Reported measurements

| formula | static permittivity, measured |
|---|---|
| TiO2 (film, anatase, annealed at 700 C in oxygen, minor rutile, MOD film on Si) | 76 |
| PbMg0.4667Nb0.5333O2.8 (ceramic, perovskite, at 1 kHz, relaxor, nominal composition, 323 K) | 6233 |
| BeO (ceramic, at 1 MHz, translucent, porosity below 0.5%, 298 K) | 7 |
| KCl (1.5 K) | 4.49 |